Values from experiment

In the laboratory, Sn19.3Cu4.7P22I8 (clathrate-I) shows a unit cell of a = 10.852 Å.